Values from experiment

composition, source, static permittivity
"Na0.49K0.49Ba0.02Nb0.98Sn0.0012Ti0.0188O3 (ceramic, 94.4% dense)", experimental, 380
"ZrSiO4 (I41/amd, zircon, in the basal plane)", experimental, 12.85
"Mg3Tb4Al44O75 (ceramic, magnetoplumbite, microwave, nominal composition, minor unknown phase, 298 K)", experimental, 18.3
KCl (low temperature), experimental, 4.49
"Pb0.4Ca0.6Fe0.45Nb0.45Sn0.1O3 (ceramic, microwave frequency)", experimental, 70.3
Bi2Fe4O9 (combustion-synthesised material), experimental, 10
Bi12GeO20, experimental, 38.6
"AgInTe2 (along perpendicular to [111], 300 K)", experimental, 8.1
"BaTiO3 (ceramic, at 60 Hz, commercial ceramic, 293 K)", experimental, 1240
"NaNO2 (orthorhombic, eps22, constant strain, along Y)", experimental, 5.2
"BaTiO3 (ceramic, poled, free (constant stress), perpendicular to poling axis)", experimental, 1620
"BaF2 (Fm-3m, fluorite, 298 K)", experimental, 7.359